Measured properties

## Tm (along a, 298 K)
Experimental results
linear thermal expansion coefficient: 8.8 10⁻⁶/K

## CaF2 (Eu-doped)
Experimental results
linear thermal expansion coefficient: 20 10⁻⁶/K

## Ni (Nickel 200, commercial purity, 298 K)
Experimental results
linear thermal expansion coefficient: 13 10⁻⁶/K

## Nb0.019Ta0.981 (provisional smoothed values, annealed, 1600 K)
Experimental results
linear thermal expansion coefficient: 7.9 10⁻⁶/K